Values from experiment

formula, source, thermal conductivity [W/(m K)]
ZrN0.92 (1273 K), measured, 27.2
Mo (293 K), measured, 132
Cd (298 K), measured, 93
"CsBr (cubic, 367 K)", measured, 0.776
"Bi2Te2.7Se0.3 (polycrystal, n-type, 30 um grains, 300 K)", measured, 1.6
W (1200 K), measured, 115
Sr(OH)2(H2O)8, measured, 1.8
"SrTiO3 (ceramic, 298 K)", measured, 10
"Cu (electrolytic copper, 99.9% purity)", measured, 388
"Ni3Al (Pm-3m, L1_2, smoothed values, 500 K)", measured, 35.13
Nb4AlC3 (1300 K), measured, 20
"MoSi2 (ceramic, typical value, 298 K)", measured, 55.4
"Pu (α, 298 K)", measured, 6.74
"SiO2 (quartz, along c, 83 K)", measured, 49
"ZrO2 (ceramic, 298 K)", measured, 4.2
"AlN (ceramic, hot isostatically pressed)", measured, 150
Be (673 K), measured, 110
"Se (hexagonal, along a, 250 K)", measured, 1.5
"Ti1.008S2 (polycrystal, lattice part, textured polycrystal, in the basal plane, 660 K)", measured, 1.8
"TiO2 (ceramic, 1400 K)", measured, 3.3
Sc2O3 (undoped), measured, 16.5
"MgO (ceramic, typical technical grade)", measured, 62
"BeO (ceramic, α, 99.5% pure, density 2.90 g/cm3, 293 K)", measured, 280
"BeO (ceramic, 298 to 573 K)", measured, 270